Experimental results

Measurements on BN (P63mc, powder, wurtzite (B4)) yield a unit cell of a = 2.55 Å, c = 4.21 Å.
Measurements on Sn2S3 (orthorhombic) yield a unit cell of a = 8.88 Å, b = 3.75 Å, c = 14.02 Å.
Measurements on MnFe0.5Cr1.5O4 (Fd-3m, spinel) yield a unit cell of a = 8.45 Å.
By experiment, one obtains for ZrSe2 (P-3m1, CdI2 type (C6)) a unit cell of a = 3.8 Å, c = 6.19 Å.
Measurements on Bi2Pt (α cP12) yield a unit cell of a = 6.69 Å.
By experiment, one obtains for PdSe2 (distorted pyrite-type orthorhombic) a unit cell of a = 5.73 Å.
By experiment, one obtains for DyH3 (hexagonal, H/M 2.9-3.0) a unit cell of c = 6.62 Å.
Measurements on CuBiMg (cubic) yield a unit cell of a = 6.27 Å.
By experiment, one obtains for Nd3Co13B2 (P6/mmm, 295 K) a unit cell of a = 5.1 Å, c = 10.88 Å.
By experiment, one obtains for As (α (metallic, rhombohedral), 299 K) a unit cell of a = 3.76 Å, c = 10.55 Å.
Measurements on MnIn0.8Cr1.2S4 (Fd-3m, spinel) yield a unit cell of a = 10.35 Å.
Measurements on La9YbSi6O27 (P63/m, ceramic, apatite) yield a unit cell of a = 9.7 Å, c = 7.14 Å.
Measurements on LaVO3 (pseudocubic doubled cell, Z = 8, 1023 K) yield a unit cell of a = 7.9 Å.
By experiment, one obtains for NiBe (Pm-3m, CsCl type) a unit cell of a = 2.62 Å.
Measurements on PbWO4 (scheelite type) yield a unit cell of a = 5.45 Å, c = 12.03 Å.
By experiment, one obtains for Al5(PO4)(SO4)(OH)10(H2O)8 (hotsonite, triclinic) a unit cell of a = 11.3 Å.
Measurements on YFe11TiH1.2 (I4/mmm, ThMn12 type) yield a unit cell of a = 8.51 Å, c = 4.79 Å.
By experiment, one obtains for BaSc0.5Ta0.5O3 (perovskite, cubic or pseudocubic cell) a unit cell of a = 4.12 Å.
By experiment, one obtains for CaIrO3 (orthorhombic) a unit cell of a = 3.14 Å, b = 9.85 Å, c = 7.29 Å.
Measurements on TaCr2 (P63/mmc, MgZn2 type (C14), high-temperature form retained by quenching) yield a unit cell of a = 4.92 Å, c = 8.06 Å.
By experiment, one obtains for GdY5Fe23 (Fm-3m, powder, Th6Mn23 type) a unit cell of a = 12.1 Å.
By experiment, one obtains for Ta6Cl14(H2O)7 (P-31m) a unit cell of a = 9.36 Å, c = 8.8 Å.
By experiment, one obtains for (ZrO2)0.8212(Y2O3)0.1788 (cubic, yttria-stabilized) a unit cell of a = 5.16 Å.
By experiment, one obtains for Zn (P63/mmc, hcp) a unit cell of a = 2.66 Å, c = 4.95 Å.